compound	bond length (lab-measured) [Å]
Cs2MnCl4(H2O)2 (P-1, for Mn-Cl)	2.54
Ba1.14Mo8O16 (triclinic, Mo(1)-O(4), distorted clusters, for Mo-O)	2.079
CuZrF6 (cubic, average Zr-F, six-coordinate Zr, for Zr-F)	1.995
MgTe (for Mg-Te)	2.77